{"formula": "PdO (298 K)", "source": "lab-measured", "heat capacity [J/(mol K)]": 31}
{"formula": "Co (Regnault 1840s value)", "source": "lab-measured", "heat capacity [J/(mol K)]": 26.37}
{"formula": "Mg (293 K)", "source": "lab-measured", "heat capacity [J/(mol K)]": 25.2}
{"formula": "C (graphite, constant pressure, 298 K)", "source": "lab-measured", "heat capacity [J/(mol K)]": 8.54}